Laboratory data

## Fe77V3P13C7 (amorphous, melt-quenched ribbon, 298 K)
Measured results
saturation magnetostriction: 22 10⁻⁶

## Fe (bcc, along [111], 298 K)
Measured results
saturation magnetostriction: -19 10⁻⁶

## Y3Fe4.52Sc0.48O12 (along [100], 77 K)
Measured results
saturation magnetostriction: 1.8 10⁻⁶

## Ni66Co34 (film, 550 Å thick)
Measured results
saturation magnetostriction: -5 10⁻⁶

## Fe0.959Ge0.041 (along [100], 77 K)
Measured results
saturation magnetostriction: 22 10⁻⁶

## Fe3O4 (along [111], 173 K)
Measured results
saturation magnetostriction: 71 10⁻⁶

## Co0.199Ni0.801 (polycrystal, 80 wt% Ni)
Measured results
saturation magnetostriction: -10 10⁻⁶

## Ni94.3Co0.5Cr4.05 (polycrystal, 90 K)
Measured results
saturation magnetostriction: -18 10⁻⁶